According to lab measurements, ZnFe2O4 (Fd-3m, spinel, normal spinel) has a Néel temperature of 9 K. According to lab measurements, ErBa2Cu3O7 (rare-earth moment ordering; oxygen content 7-x) has a Néel temperature of 0.59 K. In the laboratory, TbPt2Si2 (P4/nmm, CaBe2Ge2 type) shows a Néel temperature of 6.5 K. In the laboratory, BiCoO3 (perovskite, approximate, C-type order) shows a Néel temperature of 470 K. According to lab measurements, UAuCu4 (F-43m, polycrystal, AuBe5 type, approximate) has a Néel temperature of 30 K. According to lab measurements, NdMnSi (P4/nmm, PbFCl type) has a Néel temperature of 280 K. According to lab measurements, TlMnF3 has a Néel temperature of 76.5 K. In the laboratory, Ni(OH)2 shows a Néel temperature of 28 K.